Measurements on LaGaO3 (GdFeO3 type) yield a unit cell of a = 5.496 Å, b = 5.524 Å, c = 7.787 Å. By experiment, one obtains for Na3AgSnSe4 (monoclinic) a unit cell of a = 8.534 Å, b = 6.758 Å, c = 16.574 Å.